Q: What shear modulus has been measured for Al (approximate typical value)?
A: 25 GPa.

Task: give the experimental result for NaF (polycrystal, cubic, isotropic average from single-crystal data, 293 K).
Answer: shear modulus 31 GPa

Q: What shear modulus has been measured for KI?
A: 6.21 GPa.

Task: give the experimental result for Si (derived from measured stiffnesses, along [111]).
Answer: shear modulus 57.5 GPa

Q: What shear modulus has been measured for SiO2 (amorphous, fused quartz, 298 K)?
A: 31.2 GPa.

Task: give the experimental result for Ni (polycrystal, magnetically biased, constant flux density B).
Answer: shear modulus 77 GPa

Q: What shear modulus has been measured for Mo (polycrystal, bcc, 293 K)?
A: 125.6 GPa.

Task: give the experimental result for TiO2 (P42/mnm, rutile, Hill average from single-crystal constants, 298 K).
Answer: shear modulus 112.44 GPa

Task: give the experimental result for Pb (323 K).
Answer: shear modulus 7.29 GPa

Q: What shear modulus has been measured for BaSO4 (barite, isotropic aggregate value, 298 K)?
A: 22.8 GPa.

Task: give the experimental result for Mg0.75Fe0.36Al1.90O4 (pleonaste, spinel, 298 K).
Answer: shear modulus 97 GPa

Q: What shear modulus has been measured for Pt (averaged experimental value referred to 0 K, 0 K)?
A: 57.47 GPa.